Measured properties

LiB3O5 (at 1064 nm, d322) | experimental | second-harmonic coefficient 0.67 pm/V
BaB2O4 (at 1060 nm, β, d11) | experimental | second-harmonic coefficient 2.4 pm/V
K2H(IO3)2Cl (at 1064 nm, d31, relative to LiIO3 d33) | experimental | second-harmonic coefficient 0.049 pm/V
BaTiO3 (d33) | experimental | second-harmonic coefficient -6.702 pm/V
BaTiO3 (at 1058 nm, tetragonal, d15) | experimental | second-harmonic coefficient -14.35 pm/V
SiO2 (quartz, d14) | experimental | second-harmonic coefficient 0.008 pm/V
KH2PO4 (point group -42m, chi(2) zxy element, chi = 2d) | experimental | second-harmonic coefficient 0.94 pm/V
InPS4 (at 1064 nm, tetragonal, d36) | experimental | second-harmonic coefficient 20.1 pm/V
KH2PO4 (d36 (= d14 = d25)) | experimental | second-harmonic coefficient 0.5 pm/V
RbH2PO4 (at 1060 nm, d14) | experimental | second-harmonic coefficient 0.39 pm/V
BaGa4Se7 (d11) | experimental | second-harmonic coefficient 24.3 pm/V
BaB2O4 (at 1064 nm, β, d22) | experimental | second-harmonic coefficient 2.3 pm/V
Gd2(MoO4)3 (at 1064 nm, d32) | experimental | second-harmonic coefficient 2.75 pm/V
K3Li2Nb5O15 (at 1064.2 nm, d33, relative to d11 of SiO2) | experimental | second-harmonic coefficient 10.5 pm/V
RbTiOPO4 (orthorhombic, d24) | experimental | second-harmonic coefficient 3.6 pm/V
AgGaS2 (I-42d, chalcopyrite, largest phase-matchable coefficient) | experimental | second-harmonic coefficient 12 pm/V
KNbO3 (at 1064 nm, orthorhombic, class mm2, d33) | experimental | second-harmonic coefficient -19.58 pm/V
LiTaO3 (at 1058.2 nm, d31, relative to KDP d36) | experimental | second-harmonic coefficient -1.07 pm/V
GaSe (at 10600 nm, hexagonal, d22, relative to CdSe d31) | experimental | second-harmonic coefficient 54 pm/V
InSb (at 28000 nm, d14) | experimental | second-harmonic coefficient 580 pm/V
LiNbO3 (R3c, d22, congruent composition) | experimental | second-harmonic coefficient 2.1 pm/V
CsH2AsO4 (d36) | experimental | second-harmonic coefficient 0.402 pm/V
GaAs (at 1060 nm, d36) | experimental | second-harmonic coefficient 137 pm/V
KNbO3 (at 1060 nm, d33) | experimental | second-harmonic coefficient -20.1 pm/V
Ba2NaNb5O15 (at 1064 nm, d31) | experimental | second-harmonic coefficient -12.8 pm/V
BaB2O4 (R3c, β, d22) | experimental | second-harmonic coefficient 2.2 pm/V
GaAs (cubic, d14) | experimental | second-harmonic coefficient 94 pm/V
LiNbO3 (at 852 nm, d33, congruent composition) | experimental | second-harmonic coefficient 25.7 pm/V
K2H(IO3)2Cl (at 1064 nm, d24, relative to LiIO3 d33) | experimental | second-harmonic coefficient 0.9 pm/V
BaB2O4 (d15) | experimental | second-harmonic coefficient 0.03 pm/V
AgGaS2 (at 10600 nm, d36) | experimental | second-harmonic coefficient 11.2 pm/V
CuBr (at 10600 nm, d14) | experimental | second-harmonic coefficient -5 pm/V